[experimental] Pb (for In, 433 to 473 K): activation energy of diffusion = 26.79 kcal/mol
[experimental] Cu (for Cu): activation energy of diffusion = 47.14 kcal/mol
[experimental] Sn (tetragonal, for Sn, in the basal plane, 433 to 499 K): activation energy of diffusion = 25.1 kcal/mol
[experimental] Al (Fm-3m, fcc, 0.70 at.% Si, for Si): activation energy of diffusion = 31.5 kcal/mol
[experimental] Ag0.953In0.047 (for In): activation energy of diffusion = 40.3 kcal/mol
[experimental] Mo0.001W0.999 (polycrystal, for W, 2473 to 3073 K): activation energy of diffusion = 130 kcal/mol
[experimental] Ti (Im-3m, β, for Ni, 1673 to 1923 K): activation energy of diffusion = 38.2 kcal/mol
[experimental] Fe (Im-3m, polycrystal, α, for Ni, 953 to 1073 K): activation energy of diffusion = 56 kcal/mol